composition, source, activation energy of diffusion [eV]
"CaF2 (Fm-3m, fluorite, intrinsic, for Sr)", measured, 4.4
"Si (interstitial diffusion, for Ti, 1223 to 1473 K)", measured, 1.79